Measured properties

Researchers measured LiCl (Fm-3m, NaCl type, adiabatic, 299 K) and found that its elastic constant C11 is 48.99 GPa.

When LiI (Fm-3m, NaCl type, adiabatic, 298 K) is measured, the elastic constant C11 is 28.5 GPa.